Values from experiment

According to lab measurements, P4S3 has a melting point of 172 °C.
In the laboratory, RuAl (congruent, approximate) shows a melting point of 2000 °C.